Values from experiment

Researchers measured Mg2SiO4 (forsterite, 1000 K) and found that its Grüneisen parameter is 1.14. When LiBr (Fm-3m, rock salt, 295 K) is measured, the Grüneisen parameter is 1.82. When ThO2 (293 K) is measured, the Grüneisen parameter is 2. When Fe2SiO4 (Fd-3m, spinel, thermal gamma from thermochemical data) is measured, the Grüneisen parameter is 1.29. Researchers measured MgSiO3 (perovskite, thermodynamic, derived from thermal expansion data) and found that its Grüneisen parameter is 1.77. Researchers measured PbI2 (P-3m1, CdI2 type, using Hill average bulk modulus) and found that its Grüneisen parameter is 1.524. When KI (Fm-3m, NaCl structure, thermodynamic, 298 K) is measured, the Grüneisen parameter is 1.45. Researchers measured Al and found that its Grüneisen parameter is 2.2. When Ba (bcc) is measured, the Grüneisen parameter is 0.9. When AgBr (derived from expansion, compressibility and heat capacity) is measured, the Grüneisen parameter is 2.28. When Au (Fm-3m, fcc, from thermal expansion, bulk modulus and heat capacity) is measured, the Grüneisen parameter is 2.9. Researchers measured RbI and found that its Grüneisen parameter is 1.5.